## NH4H2PO4 (at 632.8 nm, tetragonal, d36)
Experimental results
second-harmonic coefficient: 0.57 pm/V

## KNbO3 (at 1064 nm, d32, relative to quartz d11)
Experimental results
second-harmonic coefficient: 13.7 pm/V

## LiNbO3 (at 1064 nm, d15)
Experimental results
second-harmonic coefficient: -5.44 pm/V

## KH2AsO4 (at 1060 nm, d36)
Experimental results
second-harmonic coefficient: 0.43 pm/V

## LiNbO3 (d15)
Experimental results
second-harmonic coefficient: 4.4 pm/V

## KTiOAsO4 (d15)
Experimental results
second-harmonic coefficient: 2.24 pm/V

## ZnS (at 1058 nm, hexagonal, d33)
Experimental results
second-harmonic coefficient: 13.5 pm/V

## LiB3O5 (at 1064.2 nm, d32, magnitude; sign opposite to d31)
Experimental results
second-harmonic coefficient: 0.85 pm/V